## Si (donor, optical ionization energy, for Bi)
Measured results
defect level below the conduction band: 0.0706 eV

## CaAl2O4 (3+ ground state, optical photoionization threshold, for Ce, 298 K)
Measured results
defect level below the conduction band: 4.55 eV

## Si (electron trap, neutron-irradiated float-zone, present after 450-525 C anneal, for vacancy complex)
Measured results
defect level below the conduction band: 0.4 eV

## Ge (substitutional triple acceptor, (2-/3-) level, for Cu)
Measured results
defect level below the conduction band: 0.26 eV

## Si (for divacancy)
Measured results
defect level below the conduction band: 0.43 eV

## C (diamond, donor, substitutional, optical excitation, for N)
Measured results
defect level below the conduction band: 2.2 eV

## Si (interstitial Ti, trap E150, apparent activation energy, for Ti)
Measured results
defect level below the conduction band: 0.27 eV

## Ge (Fd-3m, diamond, donor, for Sb)
Measured results
defect level below the conduction band: 0.0096 eV

## Ge (donor, tentative assignment, electron irradiated, for self-interstitial)
Measured results
defect level below the conduction band: 0.04 eV

## Si (acceptor, interstitial Os, for Os)
Measured results
defect level below the conduction band: 0.22 eV

## GaAs (off-centre substitutional O, second electron level (EL3), negative-U centre, for O)
Measured results
defect level below the conduction band: 0.58 eV

## Si (single acceptor, n-type, for substitutional Co-H complex)
Measured results
defect level below the conduction band: 0.35 eV

## Ge (double donor, first level (0/+), for Te)
Measured results
defect level below the conduction band: 0.1 eV

## In2O3 (donor, for O vacancy)
Measured results
defect level below the conduction band: 0.02 eV

## Si (interstitial Cr, donor, for Cr)
Measured results
defect level below the conduction band: 0.222 eV

## C (Fd-3m, diamond, deep donor, approximate value, for N A aggregate)
Measured results
defect level below the conduction band: 4 eV

## Si (donor, neutral Se pair (C-center), for Se pair)
Measured results
defect level below the conduction band: 0.2 eV

## Si (double donor, +/+2 transition, approximate, for oxygen-related thermal double donor)
Measured results
defect level below the conduction band: 0.15 eV

## Si (negatively charged divacancy, for divacancy)
Measured results
defect level below the conduction band: 0.4 eV

## Si0.75Ge0.25 (radiation-induced, n-type Sb-doped, for Sb-vacancy pair)
Measured results
defect level below the conduction band: 0.51 eV

## Si (double donor, first ionisation (0/+), approximate, oxygen complex formed near 450 C, for oxygen thermal donor)
Measured results
defect level below the conduction band: 0.06 eV

## Ge (third acceptor level of triple acceptor, for Ag)
Measured results
defect level below the conduction band: 0.09 eV

## Si (E centre, for As-vacancy complex)
Measured results
defect level below the conduction band: 0.47 eV

## Si (acceptor, substitutional, for Rh)
Measured results
defect level below the conduction band: 0.32 eV